Values from experiment

Researchers measured KFe3(SO4)2(OH)6 (at 589 nm, jarosite, single value) and found that its refractive index is 1.82. When C (polycrystal, at 630 nm, diamond, CVD, 298 K) is measured, the refractive index is 2.39. Researchers measured ZnS (ceramic, at 1800 nm, optical ceramic grade PO-2, 293 K) and found that its refractive index is 2.2673. Researchers measured (PbMg0.3333Nb0.6667O3)0.62(PbTiO3)0.38 (at 633 nm, tetragonal, poled along <001>, along c, 298 K) and found that its refractive index is 2.6. When Fe4(PO4)3(OH)3(H2O)12 (at 589 nm, cacoxenite, Trenic natural mineral, along c) is measured, the refractive index is 1.64. When Li(N2H5)BeF4 (at 468 nm, least principal value) is measured, the refractive index is 1.4061. When ZnS (at luminescence light) is measured, the refractive index is 2.3. When GaSb (at the band gap energy) is measured, the refractive index is 3.92. When CaSiO3 (at 589 nm, wollastonite, middle principal value) is measured, the refractive index is 1.6307. Researchers measured Al2O3 (at 589 nm, trigonal, greatest principal value) and found that its refractive index is 1.77. Researchers measured Mg3B2(OH)6(PO4)2(H2O)6 (at 589 nm, lueneburgite, New Mexico specimen, greatest principal value) and found that its refractive index is 1.548. Researchers measured LiNbO3 (at 1000 nm, along c) and found that its refractive index is 2.1567. Researchers measured LiI(H2O)3 (at 589 nm, along c) and found that its refractive index is 1.625. When NaAlSi2O6 (C2/c, at 589 nm, jadeite, natural mineral with minor Ca, Mg, Fe, least principal value) is measured, the refractive index is 1.64. Researchers measured BaHPO4 (at 589 nm, greatest principal value, 298 K) and found that its refractive index is 1.635. Researchers measured HgS (at 1400 nm, 300 K) and found that its refractive index is 2.7. When Be2(OH)(BO3) (Pbca, at 589 nm, hambergite, natural crystal, Sweden, least principal value) is measured, the refractive index is 1.5595. When LiTaO3 (at 600 nm, rhombohedral, in the basal plane, 298 K) is measured, the refractive index is 2.183. When RbH2AsO4 (at 1060 nm, in the basal plane) is measured, the refractive index is 1.55. Researchers measured TlBr (at 24000 nm, thin-film databook value) and found that its refractive index is 2.32. When NaCl (at 690 nm) is measured, the refractive index is 1.55. Researchers measured NaClO3 (at 589 nm, cubic, 293 K) and found that its refractive index is 1.515. When TiO2 (P42/mnm, film, at 600 nm, rutile, approximate) is measured, the refractive index is 2.6. Researchers measured CaCuAlSi2O6(OH)3 (at 589 nm, papagoite, least principal value) and found that its refractive index is 1.607. Researchers measured As2S3 (amorphous, film, at 1550 nm, vacuum deposited) and found that its refractive index is 2.27. When Ba2NaNb5O15 (at 633 nm, middle principal value) is measured, the refractive index is 2.324. When NaMnPO4 (at 589 nm, natrophilite, middle principal value) is measured, the refractive index is 1.674. When TiO2 (Pbca, at 589 nm, brookite, greatest principal value, 873 K) is measured, the refractive index is 2.661. Researchers measured SiO2 (at 589 nm, quartz (citrine), along c) and found that its refractive index is 1.553. Researchers measured H2O (P63/mmc, at 623 nm, ice Ih, relative to vacuum, along c, 270.15 K) and found that its refractive index is 1.3093. Researchers measured Ca2Mg0.4Al1.2Si1.4O7 (at 589 nm, melilite, along c) and found that its refractive index is 1.654. When TiO2 (P42/mnm, at 589 nm, rutile, average over polarisations, synthetic) is measured, the refractive index is 2.75.